## Tl2SeO4 (298.15 K)
Experimental results
standard entropy: 214.4 J/(mol K)

## Na2SO4(H2O)10 (298 K)
Experimental results
standard entropy: 587.9 J/(mol K)

## FeCr2O4 (298 K)
Experimental results
standard entropy: 146.44 J/(mol K)

## FeS (298.15 K)
Experimental results
standard entropy: 60.3 J/(mol K)

## MnO (298 K)
Experimental results
standard entropy: 59.83 J/(mol K)

## B2O3 (hexagonal, 298 K)
Experimental results
standard entropy: 54 J/(mol K)

## Pb2SiO4 (α, 298 K)
Experimental results
standard entropy: 186.6 J/(mol K)

## PbSO4 (298 K)
Experimental results
standard entropy: 147.28 J/(mol K)

## HgSe (α, 298.15 K)
Experimental results
standard entropy: 93.7 J/(mol K)

## NbO2 (I, 298.15 K)
Experimental results
standard entropy: 54.506 J/(mol K)

## Ag2SO3 (298.15 K)
Experimental results
standard entropy: 158.2 J/(mol K)

## Tb (P63/mmc, hcp, 298 K)
Experimental results
standard entropy: 73.2 J/(mol K)

## Fe3Se4 (γ, 298 K)
Experimental results
standard entropy: 279.8 J/(mol K)

## SbBr3 (298.15 K)
Experimental results
standard entropy: 210 J/(mol K)

## CrCl3 (298 K)
Experimental results
standard entropy: 122.9 J/(mol K)

## Rb (298 K)
Experimental results
standard entropy: 76.8 J/(mol K)

## HgSe (cubic, 298 K)
Experimental results
standard entropy: 100.8 J/(mol K)

## Fe2N (298 K)
Experimental results
standard entropy: 101.86 J/(mol K)

## Cr3C2 (298 K)
Experimental results
standard entropy: 85.272 J/(mol K)

## CaSO4 (298 K)
Experimental results
standard entropy: 107 J/(mol K)

## MgI2 (298 K)
Experimental results
standard entropy: 130 J/(mol K)

## CaC2 (298 K)
Experimental results
standard entropy: 70.4 J/(mol K)

## NiSO4(H2O)6 (tetrahedral)
Experimental results
standard entropy: 332.17 J/(mol K)

## FeCl3 (trigonal)
Experimental results
standard entropy: 142 J/(mol K)